[lab-measured] Cu5Zn8 (film, γ, in cold-sprayed Cu-Zn coating, 450 C air): unit cell = a = 8.9 Å
[lab-measured] TaSe2 (R-3m, 3R, phase reported at Ta excess x 0.03-0.25): unit cell = a = 3.428 Å, c = 19.1 Å
[lab-measured] Ni50Mn26.3Ga23.7 (10M martensite): unit cell = a = 4.2 Å, b = 5.5 Å, c = 21 Å
[lab-measured] HoMn0.3Cr0.7O3 (orthorhombic GdFeO3 type, high-pressure synthesised phase): unit cell = a = 5.26 Å, b = 5.58 Å, c = 7.51 Å
[lab-measured] Li0.16PbTiS3 (monoclinic): unit cell = a = 5.81 Å, b = 5.74 Å, c = 23.8 Å
[lab-measured] BaTiO3 (tetragonal, 273 K): unit cell = a = 3.991 Å, c = 4.034 Å
[lab-measured] Ca(Mn0.5Re0.5)O3 (perovskite type, orthorhombic): unit cell = b = 7.82 Å
[lab-measured] Cu4GeCo4Sn12S32 (cubic): unit cell = a = 10.105 Å
[lab-measured] TbCo4B (P6/mmm, CeCo4B type, 298 K): unit cell = a = 5.037 Å
[lab-measured] FeNbO4 (rutile): unit cell = a = 4.689 Å, c = 3.056 Å
[lab-measured] ZnPS3 (monoclinic): unit cell = a = 5.96 Å
[lab-measured] NbO2 (powder, rutile type): unit cell = a = 4.84 Å, c = 2.99 Å
[lab-measured] V5Si3: unit cell = a = 9.429 Å, c = 4.757 Å
[lab-measured] NdNi4MgH4 (orthorhombic): unit cell = a = 5.079 Å, b = 5.489 Å, c = 7.385 Å
[lab-measured] Pb3BiTl(SiO4)(PO4)2 (apatite): unit cell = a = 9.78 Å, c = 7.34 Å
[lab-measured] (PbS)1.13TaS2 (orthorhombic misfit layer, PbS sublattice): unit cell = a = 5.825 Å
[lab-measured] GdSi2 (I41/amd, ThSi2 type, along a): unit cell = a = 4.1 Å
[lab-measured] SnTe (Fm-3m, B1): unit cell = a = 6.298 Å
[lab-measured] Ni (hexagonal, condensed from nickel vapour): unit cell = a = 2.5 Å, c = 4.09 Å
[lab-measured] TiC (Fm-3m, NaCl type, 298 K): unit cell = a = 4.318 Å
[lab-measured] CaAgF4 (I4/mcm, KBrF4 type): unit cell = a = 5.493 Å, c = 10.86 Å
[lab-measured] SiO2 (α-quartz (low)): unit cell = a = 4.91 Å, c = 5.39 Å
[lab-measured] PuSe1.8 (P4/nmm, tetragonal, Fe2As type): unit cell = a = 4.09 Å, c = 8.36 Å
[lab-measured] Mn (Fm-3m, γ, high-temperature phase): unit cell = a = 3.863 Å